Measured properties

As measured, Na3ScSi2O7 (Pnma, to bridging oxygen, for Si-O) is found to have a bond length of 1.68 Å.
Y(OH)2Cl (Pnma, 2s orthorhombic Ln(OH)2Cl type, shortest Y-O distance, equatorial, for Y-O) was studied experimentally, and its bond length equals 2.31 Å.